Reported measurements

- Cu2O (cuprite, 298 K): standard entropy (measured) 22 cal/(mol K)